Experimental results

GaN (P63mc, film, wurtzite, on sapphire, along c, 700 to 750 K) by measurement -> linear thermal expansion coefficient 5.8 10⁻⁶/K
Mn (alpha) by measurement -> linear thermal expansion coefficient 22 10⁻⁶/K
CdS (P63mc, greenockite, along c) by measurement -> linear thermal expansion coefficient 4 10⁻⁶/K
KAlSi3O8 (orthoclase (adularia), along b, 298 K) by measurement -> linear thermal expansion coefficient -2.29 10⁻⁶/K
VO2 (M1, along b, 298 to 334 K) by measurement -> linear thermal expansion coefficient 1.22 10⁻⁶/K
RbCl (300 K) by measurement -> linear thermal expansion coefficient 35.4 10⁻⁶/K
Yb0.01Y0.99Al3(BO3)4 (Yb 1 at.%, along c, 300 K) by measurement -> linear thermal expansion coefficient 8.1 10⁻⁶/K
CeO2 (Fm-3m, fluorite, 293 to 1173 K) by measurement -> linear thermal expansion coefficient 10.58 10⁻⁶/K
C (diamond, 13C isotope) by measurement -> linear thermal expansion coefficient 1.34 10⁻⁶/K
Mg2SiO4 (forsterite, 373 to 1273 K) by measurement -> linear thermal expansion coefficient 12 10⁻⁶/K
FeCr2O4 (chromite, 373 to 1273 K) by measurement -> linear thermal expansion coefficient 6.12 10⁻⁶/K
Al2O3 (ceramic, 96% purity substrate) by measurement -> linear thermal expansion coefficient 7 10⁻⁶/K
NaClO3 (303 K) by measurement -> linear thermal expansion coefficient 39.1 10⁻⁶/K
AgI (P63mc, iodargyrite, in the basal plane, 298 K) by measurement -> linear thermal expansion coefficient 0.37 10⁻⁶/K
NiAl by measurement -> linear thermal expansion coefficient 15 10⁻⁶/K
Cr3C2 by measurement -> linear thermal expansion coefficient 10.4 10⁻⁶/K
Y2O3 by measurement -> linear thermal expansion coefficient 7.39 10⁻⁶/K
Cu (80 K) by measurement -> linear thermal expansion coefficient 8.33 10⁻⁶/K
Ni0.47Cu0.53 (constantan, 45 wt% Ni) by measurement -> linear thermal expansion coefficient 15 10⁻⁶/K
Fe (Fm-3m, γ (fcc), constant value for T of 1000 K and above) by measurement -> linear thermal expansion coefficient 24.7 10⁻⁶/K
ZrC (ceramic) by measurement -> linear thermal expansion coefficient 7 10⁻⁶/K
P by measurement -> linear thermal expansion coefficient 124 10⁻⁶/K
SiC (ceramic, commercial sintered ceramic, 298 to 1273 K) by measurement -> linear thermal expansion coefficient 4.5 10⁻⁶/K
MgF2 (ceramic, hot pressed, 300 K) by measurement -> linear thermal expansion coefficient 10.4 10⁻⁶/K